Measured properties

According to lab measurements, Ge (trace concentration, for Sb) has a diffusion prefactor D0 of 0.71 cm²/s.
According to lab measurements, GaAs (for S) has a diffusion prefactor D0 of 10.9 cm²/s.
According to lab measurements, Ni0.506Al0.494 (for Co, 1323 to 1623 K) has a diffusion prefactor D0 of 0.0044 cm²/s.
In the laboratory, W0.733Re0.267 (for Re, 2273 to 2673 K) shows a diffusion prefactor D0 of 0.0092 cm²/s.